composition	static permittivity (measured)
K0.5Bi0.5TiO3 (ceramic, tetragonal perovskite, at 100 kHz, unpoled, 2 mol% MnO2 added, 94.8% dense, 298 K)	512
Ba2Sr3Ta4O15 (ceramic, at microwave frequencies)	35